## Si3N4 (amorphous, film, approximate value, with SiO2, SiO2's edge is higher)
Measured results
size of the conduction band offset: 1.1 eV

## ZnSe (average value, annealed crystalline ZnSe on GaAs(110), with GaAs)
Measured results
size of the conduction band offset: 0.2 eV

## SrTiO3 (film, (001) face, type-II; from measured valence offset and band gaps; p-GaAs, with GaAs, GaAs's edge is higher, 298 K)
Measured results
size of the conduction band offset: 0.6 eV

## GaAs ((110) face, amorphous Si on GaAs(110), with Si)
Measured results
size of the conduction band offset: 0.19 eV